Experimental results

- PdMnSb (semi-Heusler): magnetic order (measured) ferromagnetic
- Ba2CoGe2O7: magnetic order (measured) antiferromagnetic
- Pd75Fe5Si20 (amorphous, splat cooled): magnetic order (measured) ferromagnetic
- Cu2MnSb (Fm-3m, L2_1 (Heusler)): magnetic order (measured) antiferromagnetic
- GdNi5: magnetic order (measured) ferromagnetic
- Sr2IrO4 (canted, with weak ferromagnetism): magnetic order (measured) antiferromagnetic
- NdMnO3 (Pnma, orthorhombic perovskite, with competing weak ferromagnetism): magnetic order (measured) antiferromagnetic
- FeHf2H3 (Fd-3m, Ti2Ni type): magnetic order (measured) ferromagnetic
- FeTe (hexagonal, ultrathin CVD nanoplates): magnetic order (measured) ferromagnetic
- ErCrO3 (Pnma, perovskite-type, low temperature; G-mode Fe or Cr spins, C-mode Er spins): magnetic order (measured) antiferromagnetic
- Nd0.9Pr0.1CrO3 (Cr sublattice, spin reorientation near 40 K): magnetic order (measured) antiferromagnetic
- MnIn0.2Cr1.8S4 (Fd-3m, spinel): magnetic order (measured) ferrimagnetic
- LiCoPO4 (Pnma, olivine): magnetic order (measured) antiferromagnetic
- UN (type I, single-K): magnetic order (measured) antiferromagnetic
- Na0.33V2O5 (β): magnetic order (measured) antiferromagnetic
- Fe2O3 (R-3c, hematite, below the Morin transition; weakly ferromagnetic above it): magnetic order (measured) antiferromagnetic
- Fe(ReO4)2 (P-3m1): magnetic order (measured) ferromagnetic
- LaMn7O12 (AA'3B4O12 ordered perovskite): magnetic order (measured) antiferromagnetic
- Fe2O3 (hematite (α), with weak ferromagnetic component): magnetic order (measured) antiferromagnetic
- CoPd (superlattice (ordered)): magnetic order (measured) ferromagnetic
- La0.7Sr0.3CoO3: magnetic order (measured) ferromagnetic
- UCu1.1Sn0.9 (P63/mmc, CaIn2 type): magnetic order (measured) antiferromagnetic
- FePd3 (ordered alloy): magnetic order (measured) ferromagnetic
- Mn3.3Ge (tetragonal, possibly Ti3Cu type, composition approximate): magnetic order (measured) ferrimagnetic